For PrMo6Se8, the band gap is zero. SnSe0.8Te0.2 has a band gap of about 0.6 eV.